Laboratory data

[measured] BaF2 (Fm-3m, fluorite, intrinsic, for F): diffusion prefactor D0 = 3.1 cm²/s
[measured] Al0.9889Mg0.0111 (polycrystal, for Zn, 688 to 848 K): diffusion prefactor D0 = 0.34 cm²/s
[measured] Ge (interstitial, for Fe): diffusion prefactor D0 = 0.1 cm²/s
[measured] ZnO (interstitial zinc, for Zn, 463 to 623 K): diffusion prefactor D0 = 0.0002 cm²/s
[measured] Sn0.0275Zr0.9725 (polycrystal, for Zr, 1013 to 1100 K): diffusion prefactor D0 = 10 cm²/s
[measured] C (diamond, 4He, carbonado, lower-temperature segment, for He, 923 to 1823 K): diffusion prefactor D0 = 6.3e-14 cm²/s
[measured] Ni62Sn38 (P63/mmc, B8_2, for Ni, along c): diffusion prefactor D0 = 0.7 cm²/s
[measured] Ni (polycrystal, for Fe, 1258 to 1578 K): diffusion prefactor D0 = 9.21 cm²/s